{"formula": "NaF (intrinsic, high-temperature region, for Na)", "source": "experimental", "activation energy of ionic conduction [eV]": 2.25}
{"formula": "Th0.96Ca0.04O1.96 (ceramic, fluorite, total conductivity in air, below 1100 C, for O)", "source": "experimental", "activation energy of ionic conduction [eV]": 1.17}
{"formula": "LiCl (polycrystal, for Li, 693 to 823 K)", "source": "experimental", "activation energy of ionic conduction [eV]": 1.42}
{"formula": "AgI (polycrystal, α, from fit of sigma, 493 to 803 K)", "source": "experimental", "activation energy of ionic conduction [eV]": 0.051}
{"formula": "RbAg4I5 (near room temperature)", "source": "experimental", "activation energy of ionic conduction [eV]": 0.09}
{"formula": "NaI (low-temperature range, from ln(sigma) vs 1/T, 443 to 623 K)", "source": "experimental", "activation energy of ionic conduction [eV]": 0.5989}
{"formula": "NaCl (intrinsic)", "source": "experimental", "activation energy of ionic conduction [eV]": 1.7}
{"formula": "H2O (ice, for H, 260 K)", "source": "experimental", "activation energy of ionic conduction [eV]": 0.55}
{"formula": "LiCl (low-temperature range, from ln(sigma) vs 1/T, 303 to 623 K)", "source": "experimental", "activation energy of ionic conduction [eV]": 0.5903}
{"formula": "CeO2 (Fm-3m, fluorite, extrinsic, doped with 0.05-0.50% Y2O3, approximate, for O)", "source": "experimental", "activation energy of ionic conduction [eV]": 0.9}
{"formula": "Ce0.887Y0.113O1.9453 (Fm-3m, ceramic, fluorite, for O, 773 to 973 K)", "source": "experimental", "activation energy of ionic conduction [eV]": 0.87}
{"formula": "NaCl (from fit of sigma times T, 548 to 698 K)", "source": "experimental", "activation energy of ionic conduction [eV]": 0.65}
{"formula": "Cu2Se (ß, for Cu)", "source": "experimental", "activation energy of ionic conduction [eV]": 0.05}
{"formula": "Na2S (Fm-3m, antifluorite, above 520 C, for Na)", "source": "experimental", "activation energy of ionic conduction [eV]": 1.64}
{"formula": "Gd2Zr2O7 (pyrochlore, extrinsic, for O)", "source": "experimental", "activation energy of ionic conduction [eV]": 0.8}
{"formula": "Li6.25La2.75Sr0.25NbZrO12 (ceramic, cubic garnet, total (bulk + grain boundary) conductivity, from sigma*T Arrhenius plot, approximate value common to the series, porous ceramic, for Li, 293 to 373 K)", "source": "experimental", "activation energy of ionic conduction [eV]": 0.43}